Measured properties

Task: give the experimental result for KI (290 K).
Answer: electronic permittivity 2.6

Task: give the experimental result for MgO (cubic).
Answer: electronic permittivity 3

Task: give the experimental result for AlP (F-43m, zincblende).
Answer: electronic permittivity 7.4

Task: give the experimental result for NaBr (Fm-3m, rocksalt, long-wavelength electronic).
Answer: electronic permittivity 2.6

Task: give the experimental result for Cd3As2 (I41cd, α, tetragonal).
Answer: electronic permittivity 16

Q: What electronic permittivity has been measured for GaAs (square of refractive index)?
A: 10.

Task: give the experimental result for AgGaTe2 (in the basal plane, 300 K).
Answer: electronic permittivity 12

Q: What electronic permittivity has been measured for AlSb (F-43m, zincblende, 300 K)?
A: 9.9.

Q: What electronic permittivity has been measured for CaF2 (Fm-3m, fluorite, above 10^12 Hz)?
A: 2.1.

Q: What electronic permittivity has been measured for ZnSe (F-43m, zincblende)?
A: 6.3.

Task: give the experimental result for VO2 (semiconducting (low-temperature), c axis of the rutile cell, along c, 298 K).
Answer: electronic permittivity 10

Q: What electronic permittivity has been measured for CsCl (table mostly at 300 K)?
A: 2.6.